{"formula": "Cr (electrodeposited at 85 C, annealed at 1200 C)", "source": "experimental", "density [g/cm³]": 7.2}
{"formula": "CuSO4(H2O)5 (chalcanthite, X-ray density)", "source": "experimental", "density [g/cm³]": 2.2912}
{"formula": "AgBiTe2", "source": "experimental", "density [g/cm³]": 8.14}
{"formula": "BaMoO4 (I41/a, scheelite)", "source": "experimental", "density [g/cm³]": 4.975}
{"formula": "CuTb3GeSe7 (hexagonal, calculated from X-ray cell)", "source": "experimental", "density [g/cm³]": 6.985}
{"formula": "Cr2Se3 (C2/m, M (monoclinic, I2/m))", "source": "experimental", "density [g/cm³]": 5.8}
{"formula": "Ag3AsS3 (proustite)", "source": "experimental", "density [g/cm³]": 5.595}
{"formula": "Na2Hg3Sn2S8 (tetragonal)", "source": "experimental", "density [g/cm³]": 5.005}
{"formula": "Ir (cubic)", "source": "experimental", "density [g/cm³]": 22.421}
{"formula": "TaGe2 (P6222, CrSi2 type)", "source": "experimental", "density [g/cm³]": 11.28}
{"formula": "In2Te3", "source": "experimental", "density [g/cm³]": 5.798}
{"formula": "V3Ga (Pm-3n, A15 (Cr3Si type))", "source": "experimental", "density [g/cm³]": 6.6}
{"formula": "Hg3S2F2 (I213, powder, X-ray density)", "source": "experimental", "density [g/cm³]": 8.68}
{"formula": "SiC (ceramic, hot isostatically pressed)", "source": "experimental", "density [g/cm³]": 3.2}
{"formula": "Na3AlF6 (Fm-3m, cubic, 833 K)", "source": "experimental", "density [g/cm³]": 2.77}
{"formula": "Al(PO3)3 (cubic)", "source": "experimental", "density [g/cm³]": 2.71}